According to lab measurements, SiC (P63mc, film, 6H, deep boron-related level, for boron-related D-center) has a defect level above the valence band of 0.58 eV.
In the laboratory, SiC (P63mc, 6H, acceptor, shallow Be on Si site, for Be) shows a defect level above the valence band of 0.42 eV.
In the laboratory, Ge (substitutional, acceptor, -/2-, Poole-Frenkel corrected, for Cr) shows a defect level above the valence band of 0.095 eV.
According to lab measurements, Ge (first ionization level, for Au) has a defect level above the valence band of 0.05 eV.
According to lab measurements, GaP (double acceptor (2-/-), substitutional on cation site, for Co) has a defect level above the valence band of 2.02 eV.
According to lab measurements, Si (0/+ transition, emission activation energy, for Au) has a defect level above the valence band of 0.35 eV.
According to lab measurements, ZnSe (for Mn, 298 K) has a defect level above the valence band of 0.65 eV.
In the laboratory, Si (donor, substitutional, for Ni) shows a defect level above the valence band of 0.15 eV.
According to lab measurements, GaAs (double donor, second donor level, for As antisite on Ga) has a defect level above the valence band of 0.52 eV.
In the laboratory, SiC (acceptor, optical ionization energy, first of three centers, for Al) shows a defect level above the valence band of 0.28 eV.
According to lab measurements, Ge (double acceptor, first level, singly ionized Zn-, for Zn) has a defect level above the valence band of 0.03 eV.
According to lab measurements, ZnS (donor (0/+), substitutional on cation site, for Ni) has a defect level above the valence band of 0.75 eV.